Laboratory data

Q: What elastic constant C16 has been measured for CaMoO4 (tetragonal 4/m)?
A: 13 GPa.

Task: give the experimental result for CaMoO4 (tetragonal, sign depends on choice of +Z axis, 298 K).
Answer: elastic constant C16 -14.6 GPa